compound, source, ordered moment [μB]
"TbNiC2 (Amm2, CeNiC2 type, for Tb)", measured, 6.8
"MnNi (Fm-3m, γ, for Mn)", measured, 1.5
"FeNi3 (Pm-3m, Cu3Au type (L1_2), for Fe, 298 K)", measured, 2.97
"Cr1.2Pt2.8 (Pm-3m, Cu3Au type, for Cr)", measured, 2.56